## MgO
Lab-measured results
formation enthalpy: -145 kcal/mol